Measured properties

Tb0.95Y0.05Co3B2 (for Tb, 6.5 K) | measured | ordered moment 5.07 μB
URu2Si2 (weak antiferromagnetic order, low temperature, for U) | measured | ordered moment 0.03 μB
ErFeO3 (powder, orthorhombic perovskite, for Fe) | measured | ordered moment 4.62 μB
NiS2 (antiferromagnetic phase, for Ni) | measured | ordered moment 1.17 μB